[experimental] Al (>99% Al): melting point = 933 K
[experimental] Ag9TlTe5 (R-3c, rhombohedral): melting point = 772 K